Measured properties

S (2p3/2, for S) | measured | core-level binding energy 164 eV
Ge (3p3/2, for Ge) | measured | core-level binding energy 122 eV
Te (4d5/2, relative to valence band top, for Te) | measured | core-level binding energy 40.5 eV
V2O5 (1s, referenced to C 1s at 285.0 eV, for O) | measured | core-level binding energy 530.8 eV
Y (3d5/2, for Y) | measured | core-level binding energy 155.7 eV
HgF2 (Hg 5d, first signal, ionization energy corrected for charging, for Hg) | measured | core-level binding energy 14.3 eV
CuSbS2 (chalcostibite, 2p3/2, sample without thermal treatment, after surface cleaning, for Cu) | measured | core-level binding energy 931.97 eV
B(OH)3 (B 1s, residual boric acid component in hydrogen boride sheets, photon energy 285 eV, for B) | measured | core-level binding energy 192.8 eV
CuIn(Se0.7S0.3)2 (film, 2s, for S) | measured | core-level binding energy 225.9 eV
Cu3Au (4f5/2, for Au) | measured | core-level binding energy 87.4 eV
Pt0.2Au0.8 (4f5/2, for Pt) | measured | core-level binding energy 74 eV
NiO (film, O 1s, nanocrystalline film after PbI2 deposition, for O) | measured | core-level binding energy 529.6 eV
Tl (4p3/2, for Tl) | measured | core-level binding energy 609.7 eV
W (4f7/2, for W) | measured | core-level binding energy 31.3 eV
Mo (3d5/2, for Mo) | measured | core-level binding energy 227.9 eV
ZnSe (3d, for Se) | measured | core-level binding energy 54.7 eV
CuCl (Cu 2p, surface species on a supported sorbent, for Cu) | measured | core-level binding energy 932.4 eV
I (N4,5 (4d), for I) | measured | core-level binding energy 50 eV
Fe2O3 (R-3c, film, hematite, 1s, for O) | measured | core-level binding energy 529.3 eV
Ni (L2 edge (2p1/2), for Ni) | measured | core-level binding energy 870 eV
C (graphite, C 1s, referenced to hydrocarbon C 1s at 285.0 eV, for C) | measured | core-level binding energy 284.7 eV
Tl2CaBa2Cu2O8 (ceramic, 4d5/2, C1s at 285.0 eV, sample about 80% this phase, for Tl) | measured | core-level binding energy 385.2 eV
RuO2 (3d5/2, for Ru) | measured | core-level binding energy 280.9 eV
LiNi0.8Co0.1Mn0.1O2 (2p3/2, Mn4+, C 1s = 284.6 eV, for Mn) | measured | core-level binding energy 641.8 eV
Co (film, 2p3/2, metallic Co layer in Pt/Co/MgO multilayer, for Co) | measured | core-level binding energy 777.9 eV
ZnS (3d, relative to vacuum, charging corrected, for Zn) | measured | core-level binding energy 15.6 eV
NiCl2 (2p3/2, for Ni) | measured | core-level binding energy 856.7 eV
Nd0.6Sr0.4CoO3 (2p1/2, Co4+ component, for Co) | measured | core-level binding energy 796 eV
ZnO (P63mc, film, wurtzite, 2p1/2, for Zn) | measured | core-level binding energy 1044.2 eV
MgSO4(H2O)7 (1s, for Mg) | measured | core-level binding energy 1305.2 eV
C3N4 (powder, graphitic, N 1s, N-(C)3 site, for N) | measured | core-level binding energy 399.3 eV
Li2Mo0.90Co0.10O3 (R-3m, powder, α-NaFeO2 type, 2p3/2, Co2+, for Co) | measured | core-level binding energy 780.3 eV